{"formula": "MoBr2 (298 K)", "source": "experimental", "heat capacity [cal/(mol K)]": 18}
{"formula": "Cr23C6 (293 K)", "source": "experimental", "heat capacity [cal/(mol K)]": 149}
{"formula": "C (diamond, 298 K)", "source": "experimental", "heat capacity [cal/(mol K)]": 1.5}
{"formula": "Fe2O3 (R-3c, hematite, 298 K)", "source": "experimental", "heat capacity [cal/(mol K)]": 25}
{"formula": "Er2(SO4)3(H2O)8 (mean over 273-373 K, 273 to 373 K)", "source": "experimental", "heat capacity [cal/(mol K)]": 139}
{"formula": "MnTiO3 (298 K)", "source": "experimental", "heat capacity [cal/(mol K)]": 24}
{"formula": "NH4NO3 (α, 298 to 305.3 K)", "source": "experimental", "heat capacity [cal/(mol K)]": 34}
{"formula": "NaAlO2 (298 K)", "source": "experimental", "heat capacity [cal/(mol K)]": 18}
{"formula": "LaSe (298 K)", "source": "experimental", "heat capacity [cal/(mol K)]": 12}
{"formula": "U (300 K)", "source": "experimental", "heat capacity [cal/(mol K)]": 6.6}
{"formula": "Fe2SiO4 (γ, 298 K)", "source": "experimental", "heat capacity [cal/(mol K)]": 31}
{"formula": "Y2(SO4)3 (mean over the range, 273 to 373 K)", "source": "experimental", "heat capacity [cal/(mol K)]": 62}